{"formula": "Ta (initial heat of chemisorption, for H2)", "source": "measured", "heat of adsorption [kJ/mol]": 188}
{"formula": "Pd ((100) face, initial heat, low coverage, for CO)", "source": "measured", "heat of adsorption [kJ/mol]": 161}
{"formula": "Pd ((100) face, fcc, initial or plateau value at low coverage, for H2)", "source": "measured", "heat of adsorption [kJ/mol]": 99}
{"formula": "Rh ((110) face, fcc, initial or plateau value at low coverage, for H2)", "source": "measured", "heat of adsorption [kJ/mol]": 92}
{"formula": "Rh ((111) face, initial low coverage, approximate, for Na)", "source": "measured", "heat of adsorption [kJ/mol]": 251}
{"formula": "Ni ((111) face, for H2)", "source": "measured", "heat of adsorption [kJ/mol]": 96}
{"formula": "Pt ((111) face, molecularly adsorbed state, not dissociated, for O2, 100 K)", "source": "measured", "heat of adsorption [kJ/mol]": 37}
{"formula": "Ru ((100) face, desorption energy from fit to surface lifetime, for N2, 300 K)", "source": "measured", "heat of adsorption [kJ/mol]": 31}
{"formula": "Fe (for O2)", "source": "measured", "heat of adsorption [kJ/mol]": 571}
{"formula": "Ta (physisorption, for Xe)", "source": "measured", "heat of adsorption [kJ/mol]": 22}
{"formula": "W (dissociative, zero-coverage limit, for H2)", "source": "measured", "heat of adsorption [kJ/mol]": 184}
{"formula": "SiO2 (second-law, tracer amounts, for SbCl5)", "source": "measured", "heat of adsorption [kJ/mol]": 34}